Experimental results

NaNbO3 (orthorhombic, small-signal, along b, 298 K) | measured | static permittivity 76
Si3N4 (amorphous, film, sputtered gate dielectric) | measured | static permittivity 6.2
Pr0.5Gd0.5TiNbO6 (ceramic, microwave frequency) | measured | static permittivity 45.9
Bi0.67Ba0.33Fe0.67Ti0.33O3 (at 1 kHz, undoped) | measured | static permittivity 795
InN | measured | static permittivity 10.5
Bi0.5Na0.5TiO3 (film, perovskite, rhombohedral, at 100 kHz, sol-gel film, 298 K) | measured | static permittivity 411
Li2GeO3 | measured | static permittivity 9.5
BaTiO3 (ceramic, perovskite, unpoled, constant stress) | measured | static permittivity 1400
SiO2 (amorphous, film, atmospheric-pressure CVD film) | measured | static permittivity 3.8
C (Fd-3m, diamond, dc) | measured | static permittivity 5.7
Hf0.63Zr0.37O2 (film, monoclinic) | measured | static permittivity 25
Ca4.38Ni0.62Nb2TiO12 (ceramic, at microwave frequency (about 4 GHz)) | measured | static permittivity 42
Bi0.482Na0.44K0.042Ba0.036TiO3 (ceramic) | measured | static permittivity 933
Ca0.4Li0.3Nd0.3TiO3 (ceramic, at microwave (GHz) frequency) | measured | static permittivity 126
PbTiO3 (tetragonal perovskite, single-domain, constant stress, along a, 298 K) | measured | static permittivity 140
FeO(OH) (goethite, natural mineral) | measured | static permittivity 11.7
Li2SO4(H2O) (largest value, 300 K) | measured | static permittivity 10
KNbO3 (unclamped, along a) | measured | static permittivity 154
Ba3ZnTa2O9 (ceramic, microwave, sintered 1550 C 2 h, density 7.44 g/cm3) | measured | static permittivity 28.4
PbNb2O6 (ceramic, about 93% dense, 298 K) | measured | static permittivity 340
Al2O3 (ceramic, at 9.8 GHz) | measured | static permittivity 9.92
Nb3O7Cl (20 Hz to 100 MHz, along c) | measured | static permittivity 40
Ce0.1Hf0.9O2 (film, at 100 Hz, oxygen slightly deficient) | measured | static permittivity 33
Ba4Nd5.33Eu4Ti18O54 (pseudo-tungsten-bronze, at microwave frequency) | measured | static permittivity 78
Si0.72C0.28 (amorphous, film, hydrogenated) | measured | static permittivity 7.3
SiO2 (amorphous, film, dry thermal oxide) | measured | static permittivity 3.9
Na0.02Ca0.98Al1.98Si2.02O8 (plagioclase, above 1 MHz) | measured | static permittivity 7.24
Al0.5Zr0.5O2 (film, typical value) | measured | static permittivity 14
BeO (P63mc, wurtzite) | measured | static permittivity 7.74
LiTaO3 (point group 3m, along c, 303 K) | measured | static permittivity 43
SiO2 (quartz) | measured | static permittivity 4.54
NiSO4(H2O)6 (eps11, 298 K) | measured | static permittivity 6.2